## AgGeSbS2.1Se0.9 (polycrystal, approximate, from permittivity and conductivity)
Experimental results
ferroelectric Curie temperature: 420 K